Measured properties

Na0.47Bi0.47Ba0.06TiO3 (ceramic, poled, solid-state reaction) | lab-measured | piezoelectric coefficient d33 85 pC/N
(K0.485Na0.485Li0.03)(Nb0.80Ta0.20)O3 (ceramic, tetragonal perovskite, untextured) | lab-measured | piezoelectric coefficient d33 230 pC/N
(K0.48Na0.52Nb0.95Ta0.05O3)0.94(BaZrO3)0.06 (ceramic, coexisting rhombohedral and orthorhombic phases) | lab-measured | piezoelectric coefficient d33 193 pC/N
Bi3.9Ti2.85W0.15O12 (ceramic, Fe2O3 added, before 500 °C exposure, 298 K) | lab-measured | piezoelectric coefficient d33 11.5 pC/N
Pb(Zn0.3333Nb0.6667)O3 (rhombohedral perovskite, poled along measurement direction, along [111]) | lab-measured | piezoelectric coefficient d33 83 pC/N
K0.5Na0.5NbO3 (ceramic, hot-pressed, dense ceramic) | lab-measured | piezoelectric coefficient d33 160 pC/N
Pb(Ti0.465Zr0.535)O3 (ceramic, near morphotropic phase boundary, highest value) | lab-measured | piezoelectric coefficient d33 200 pC/N
PbZr0.45Ti0.55O3 (film, tetragonal, approximate effective value, substrate-clamped (111)-oriented film, 700 kV/m measuring field, includes domain-wall contribution, along [111]) | lab-measured | piezoelectric coefficient d33 100 pC/N
Sr2Nb2O7 (ceramic, perovskite-layered, textured 86%, spark plasma sintered) | lab-measured | piezoelectric coefficient d33 2.8 pC/N
Bi0.5Pb0.5Sc0.25Co0.25Ti0.5O3 (ceramic, perovskite) | lab-measured | piezoelectric coefficient d33 282 pC/N
Bi0.625Sr0.375Fe0.625Ti0.375O3 (ceramic) | lab-measured | piezoelectric coefficient d33 69 pC/N
Na0.4925Bi0.5075Zn0.0075Ti0.9925O3 (along [001], 298 K) | lab-measured | piezoelectric coefficient d33 121 pC/N